- Si (intrinsic silicon, for Au, 1173 K): solid solubility (experimental) 3e+15 per cm³
- Ge (for Fe): solid solubility (experimental) 1.5e+15 per cm³
- SiC (P63mc, (0001) face, 6H, carbon face, for B, 2498 K): solid solubility (experimental) 6e+19 per cm³
- Ge (for Te, 1073 K): solid solubility (experimental) 3e+18 per cm³
- SiC (maximum, doped during sublimation growth, for In): solid solubility (experimental) 9.2e+16 per cm³
- SiC (solubility limit, for N): solid solubility (experimental) 2e+20 per cm³
- Si (solubility limit, for Al): solid solubility (experimental) 2e+19 per cm³
- Si (some tabulated values extrapolated from lower temperatures, for Zn, 1473 K): solid solubility (experimental) 3e+16 per cm³
- SiC (growth on (000-1) face, for B, 2573 K): solid solubility (experimental) 2.5e+20 per cm³
- SiC (maximum, doped during sublimation growth, for N): solid solubility (experimental) 8e+20 per cm³
- SiC (P63mc, 4H, maximum, for Al): solid solubility (experimental) 1e+21 per cm³
- Si (total concentration, approximately constant over range, for As, 1273 to 1473 K): solid solubility (experimental) 1.5e+21 per cm³
- GaP (maximum, retrograde solubility, for Zn, 1623 K): solid solubility (experimental) 4.3e+20 per cm³
- Si (maximum, for Co): solid solubility (experimental) 3e+16 per cm³
- InP (film, electrically active donor limit, LPE layers, approximate, for Se): solid solubility (experimental) 2e+20 per cm³
- GaSb (at the melting point, for Se): solid solubility (experimental) 1.5e+18 per cm³
- SiC (maximum, doped during sublimation growth, for Al): solid solubility (experimental) 2e+21 per cm³
- Si (total As, exceeds electrically active concentration; read from graph, for As, 1073 K): solid solubility (experimental) 4.1e+20 per cm³
- Si (for B, 1173 K): solid solubility (experimental) 1.1e+20 per cm³
- Si (total dopant concentration, for As, 1373 to 1423 K): solid solubility (experimental) 1.7e+21 per cm³
- Si (for Zn, 1373 K): solid solubility (experimental) 2.3e+16 per cm³
- Si (heavily B-doped, 8e19 cm-3, for Co, 973 K): solid solubility (experimental) 1.5e+13 per cm³
- GaAs (approximate, vapor source, for Cd, 1173 K): solid solubility (experimental) 2e+19 per cm³
- SiC (maximum, for V): solid solubility (experimental) 3e+17 per cm³
- GaAs (for Hg, 1273 K): solid solubility (experimental) 5e+17 per cm³
- Si (nominally undoped Si, for Li, 1273 K): solid solubility (experimental) 5e+19 per cm³
- SiC (maximum, at high growth temperature, for Ga): solid solubility (experimental) 1.8e+19 per cm³
- SiC (maximum, doped during sublimation growth, for Be): solid solubility (experimental) 8e+20 per cm³
- SiC (solubility limit, for Al): solid solubility (experimental) 1e+21 per cm³
- Si (maximum, for Bi, 1598 K): solid solubility (experimental) 8e+17 per cm³
- Si (maximum equilibrium (retrograde) solubility, for Sb): solid solubility (experimental) 6.5e+19 per cm³
- Si (maximum, equilibrium solubility limit, for Ga): solid solubility (experimental) 4.5e+19 per cm³